Values from experiment

composition, source, unit cell
"TaN0.04 (β, cubic)", measured, a = 10.09 Å
"YbSF (P63/mmc, powder, hexagonal β)", measured, "a = 3.99 Å, c = 16.39 Å"
"LaOs4B4 (P42/n, NdCo4B4 type)", measured, "a = 7.611 Å, c = 3.998 Å"
In2Te3 (approximately zincblende type (B3)), measured, a = 6.16 Å
"Na2Th(WO4)3 (disordered tetragonal scheelite, high-temperature modification)", measured, "a = 5.302 Å, c = 11.52 Å"
"Kr (Fm-3m, fcc, 4.2 K)", measured, a = 5.646 Å
"K3B3O6 (R-3c, F5_13 type)", measured, "a = 12.79 Å, c = 7.33 Å"
Tl2Ta2O6 (Fd-3m), measured, a = 10.66 Å
"Mg14Nd2Y (β, fcc, precipitate in Mg alloy)", measured, a = 22.23 Å
ReOF3 (tetragonal), measured, "a = 8.54 Å, c = 8.21 Å"
"Y(OH)3 (P63/m, hexagonal)", measured, "a = 6.268 Å, c = 3.547 Å"
CdHo4S7 (Y5S7 type), measured, c = 11.45 Å
"InNCe3 (Pm-3m, cubic antiperovskite)", measured, a = 5.042 Å
"Rb2SnCl6 (Fm-3m, K2PtCl6 type)", measured, a = 10.096 Å
CaBr2(H2O)6 (P321), measured, "a = 8.164 Å, c = 4.016 Å"
"Nd3Ga5O12 (Ia-3d, garnet)", measured, a = 12.506 Å
"CeOs4B4 (P42/n, NdCo4B4 type)", measured, "a = 7.538 Å, c = 4.005 Å"
HgS (α), measured, "a = 4.149 Å, c = 9.495 Å"
Sr2InSbO6 (cubic), measured, a = 8.086 Å
TiCl2, measured, "a = 3.561 Å, c = 5.875 Å"
"Mn (α, cI58)", measured, a = 8.91 Å
"Li3Sc2(PO4)3 (α, monoclinic, c unique axis)", measured, "a = 8.853 Å, b = 12.273 Å, c = 8.802 Å"
"Cu5FeS4 (high-bornite, cubic, natural specimen, 513 K)", measured, a = 5.5 Å
"FeSc2S4 (Fd-3m, spinel)", measured, a = 10.53 Å
Yb2O3 (cubic cell), measured, a = 10.436 Å
"Cs2LiGdCl6 (Fm-3m, elpasolite (cubic K2NaAlF6 type))", measured, a = 10.534 Å
CaNi(SiO3)2 (diopside type), measured, "a = 9.67 Å, b = 8.88 Å, c = 5.25 Å"
Li2MoO4 (R-3), measured, "a = 14.338 Å, c = 9.588 Å"
"AgFe3(OH)6(SO4)2 (R-3m, argentojarosite)", measured, "a = 7.348 Å, c = 16.551 Å"
"AgInSe2 (R-3m, α-NaFeO2 type, metastable high-pressure phase at 1 bar, 300 K)", measured, "a = 3.947 Å, c = 19.884 Å"
CrB (orthorhombic), measured, a = 2.96 Å
"La1.50Sr0.50CuO3.85 (powder, tetragonal oxygen-deficient K2NiF4 type)", measured, "a = 3.773 Å, c = 13.204 Å"